Laboratory data

## GaAs (double acceptor, second ionization, for Cu)
Experimental results
defect level above the valence band: 0.47 eV

## GaAs (simple acceptor, for Si)
Experimental results
defect level above the valence band: 0.035 eV

## Si (donor (0/+), interstitial, for Mn)
Experimental results
defect level above the valence band: 0.75 eV

## Si (donor, deep, for Cu)
Experimental results
defect level above the valence band: 0.24 eV